TiN0.72 (Fm-3m, polycrystal, NaCl type) | measured | density 5.2 g/cm³
Ca5(PO4)3F (apatite) | measured | density 3.1 g/cm³
Cs2LiYCl6 (elpasolite, Ce-doped) | measured | density 3.3 g/cm³
Bi0.85Tm0.15FeO3 (ceramic, X-ray density, nominal composition, minor impurity phases present) | measured | density 8.2 g/cm³
NH4B5O6(OH)4 (P21/c, larderellite) | measured | density 1.9 g/cm³
Cl (solid, solidified gas) | measured | density 2.1 g/cm³
BaSO4 (printed as specific gravity, 288 K) | measured | density 4.5 g/cm³
Ni4B3 (o-Ni4B3, orthorhombic) | measured | density 7.5 g/cm³
Cr (polycrystal, wire) | measured | density 7.2 g/cm³
RbMnCl3 (P63/mmc, hexagonal, hexagonal BaTiO3 type) | measured | density 3.1 g/cm³
BaF2 (frankdicksonite, 298 K) | measured | density 4.9 g/cm³
Si3N4 (ceramic, average over several tests) | measured | density 3.2 g/cm³
SbAs (R-3m, stibarsen, calculated from X-ray cell) | measured | density 6.3 g/cm³
Fe3O4 (magnetite, printed as specific gravity) | measured | density 5.2 g/cm³
Cu (polycrystal, annealed, 98.82% Cu) | measured | density 8.9 g/cm³
Sr2SnS5 (orthorhombic, directly measured, not X-ray) | measured | density 3.9 g/cm³
CsBr (given as specific gravity, 293 K) | measured | density 4.4 g/cm³
Hg (solid, mean of two measurements, 78 K) | measured | density 14 g/cm³
Ca2Zn2(OH)2Si2O7(H2O) (clinoedrite) | measured | density 3.3 g/cm³
ZrO2 (monoclinic, free from Hf) | measured | density 5.7 g/cm³
SiC (whiskers) | measured | density 3.2 g/cm³
Ag2MnSnS4 (agmantinite, orthorhombic, calculated from X-ray cell) | measured | density 4.6 g/cm³
Mg2Al4Si5O18 (Cccm, cordierite, synthetic, X-ray density) | measured | density 2.5 g/cm³
Se (rhombohedral Se6) | measured | density 4.7 g/cm³